Values from experiment

AgNO3 (II-III transition, 373 K) by measurement -> transition pressure 3.4323 GPa